Measurements on Fe (Im-3m, α, bcc, paramagnetic range, for Cr) yield an activation energy of diffusion of 250.8 kJ/mol.